LiEuH3 (Pm-3m, inverse perovskite) by measurement -> unit cell a = 3.796 Å